composition & method & band gap [eV] \\
\hline
FeAs2 (thermal gap, resistivity vs temperature, 300 to 550 K) & experiment & 0.2 \\
LiNbO3 (trigonal) & experiment & 4.0 \\
Tl3AsSe3 & experiment & 1.3 \\
GaAs (approximate, undoped) & experiment & 1.42 \\